Reported measurements

[experimental] Mg (P63/mmc, Mg type (hcp)): Young's modulus = 44.4 GPa
[experimental] Co: Young's modulus = 208.69 GPa
[experimental] Al2O3 (ceramic): Young's modulus = 366 GPa
[experimental] Al2O3 (α): Young's modulus = 365 GPa
[experimental] Al2O3 (ceramic, commercial cutting grade): Young's modulus = 430 GPa
[experimental] Au (polycrystal, polycrystalline average): Young's modulus = 80 GPa
[experimental] Si3N4 (amorphous, film, LPCVD film from CMOS process, tensile stress 1040 MPa): Young's modulus = 195 GPa
[experimental] Ca (298 K): Young's modulus = 19.61 GPa
[experimental] InSb (I, along [111], 300 K): Young's modulus = 74.2 GPa
[experimental] W (bcc, 298 K): Young's modulus = 415.7 GPa
[experimental] Re (P63/mmc, hcp, approximate, commercially pure metal, 294 K): Young's modulus = 455 GPa
[experimental] SiC (ceramic, pressureless sintered with aids, density 3.13 g/cm3): Young's modulus = 440 GPa
[experimental] WC: Young's modulus = 715 GPa
[experimental] TaBe12 (1144 K): Young's modulus = 276 GPa
[experimental] Cu (film, thin-film value used as simulation input): Young's modulus = 104.2 GPa
[experimental] K (Im-3m, bcc, 90 K): Young's modulus = 3.54 GPa
[experimental] Si3N4 (ceramic, sintered (SSN)): Young's modulus = 300 GPa
[experimental] BN (polycrystal, hexagonal, pyrolytic (CVD), textured, approximate, along c, 298 K): Young's modulus = 6.9 GPa
[experimental] Fe (α, whisker, along its axis): Young's modulus = 196 GPa
[experimental] Cr2O3 (bulk oxide): Young's modulus = 283 GPa
[experimental] Ba8Zn7Ge39 (298 K): Young's modulus = 101 GPa
[experimental] W0.951Re0.049 (polycrystal, bcc, as wrought, 293 K): Young's modulus = 400 GPa
[experimental] Si (indentation modulus, N-doped Czochralski wafer, Hi-Lo-Hi annealed, nanoindentation): Young's modulus = 189.2 GPa
[experimental] B4C (ceramic, hot-pressed without additive, porosity below 0.5%): Young's modulus = 441 GPa
[experimental] Zn: Young's modulus = 105.49 GPa
[experimental] Ni (cold drawn): Young's modulus = 214 GPa
[experimental] SiC (α, whisker, vendor data): Young's modulus = 483 GPa
[experimental] Mo (>99% pure): Young's modulus = 324 GPa
[experimental] W (isotropic average from single-crystal elastic constants, 473 K): Young's modulus = 403 GPa
[experimental] Cu (polycrystal, fcc): Young's modulus = 128.2 GPa
[experimental] Fe (α): Young's modulus = 207 GPa
[experimental] Ti (wire): Young's modulus = 117 GPa